Laboratory data

formula	effective paramagnetic moment (measured) [μB]
Cr0.018Au0.982 (spin-glass alloy, clusters may enhance moment, for Cr)	4.1